Experimental results

According to lab measurements, GaP (at 1-2 THz) has a refractive index of 3.3.
According to lab measurements, SrS2O6(H2O)4 (at 589 nm, hexagonal, larger principal index) has a refractive index of 1.5296.
In the laboratory, Al (film, at 220 nm, evaporated opaque film) shows a refractive index of 0.14.
In the laboratory, CsBF4 (Pnma, at 589 nm, orthorhombic, approximate, same for all three axes) shows a refractive index of 1.36.
In the laboratory, ZnCO3 (at 589 nm, in the basal plane) shows a refractive index of 1.848.
In the laboratory, HAl(UO2)4(PO4)4(H2O)40 (P42/n, at 589 nm, uranospathite, approximate, least principal value) shows a refractive index of 1.492.
In the laboratory, ZnSO4 (at 589 nm, zinkosite, middle principal value) shows a refractive index of 1.669.
In the laboratory, ZnBr2 (at 589 nm, middle principal value) shows a refractive index of 1.825.
According to lab measurements, ZrO2 (median index) has a refractive index of 2.2.
According to lab measurements, BeAl2O4 (at 589 nm, chrysoberyl, single value for anisotropic crystal) has a refractive index of 1.75.
In the laboratory, AlAs (F-43m, zincblende, at photon energy near the band gap) shows a refractive index of 3.18.
According to lab measurements, MgO (at 589 nm, isotropic) has a refractive index of 1.7366.
According to lab measurements, K2(UO2)2(VO4)2(H2O)3 (at 589 nm, carnotite) has a refractive index of 1.93.
According to lab measurements, LiTaO3 (at 589 nm) has a refractive index of 2.175.
According to lab measurements, (NH4)2FeCl5(H2O) (at 589 nm, kremersite, least principal value) has a refractive index of 1.75.
According to lab measurements, K2CuCl4(H2O)2 (at 589 nm, along c, 298 K) has a refractive index of 1.6148.
According to lab measurements, LiF (film, approximate, at midpoint of transparency range) has a refractive index of 1.37.
According to lab measurements, Na2HPO4(H2O)7 (at 535 nm, monoclinic, greatest principal value) has a refractive index of 1.4552.
According to lab measurements, KLiMg2Si4O10F2 (at 589 nm, taeniolite, greatest principal value) has a refractive index of 1.553.
According to lab measurements, KH2PO4 (at 532 nm, along c) has a refractive index of 1.469.
In the laboratory, SiO2 (at 589 nm, coesite, least principal value, 293 K) shows a refractive index of 1.594.
According to lab measurements, CdGeP2 (at 12500 nm, in the basal plane, 300 K) has a refractive index of 3.1165.
According to lab measurements, FeSiO3 (at 589 nm, greatest principal value) has a refractive index of 1.7976.
In the laboratory, NaCa4Al3O9 (at 589 nm, middle principal value) shows a refractive index of 1.708.
According to lab measurements, (UO3)3(H2O)5 (at 589 nm, greatest principal value) has a refractive index of 1.83.
According to lab measurements, KAlSi3O8 (at 589 nm, sanidine, middle principal value) has a refractive index of 1.522.
In the laboratory, BPO4 (at 589 nm, cristobalite type, along c) shows a refractive index of 1.6013.
In the laboratory, CaSO4 (at 589 nm, anhydrite, single listed index) shows a refractive index of 1.58.
According to lab measurements, NaAlSi3O8 (at 589 nm, albite, greatest principal value) has a refractive index of 1.542.
In the laboratory, KAlSi3O8 (at 589 nm, orthoclase, greatest principal value) shows a refractive index of 1.531.
According to lab measurements, Ag (at 1000 nm) has a refractive index of 0.21.
In the laboratory, SiO2 (at 589 nm, tridymite, pure synthetic, greatest principal value) shows a refractive index of 1.473.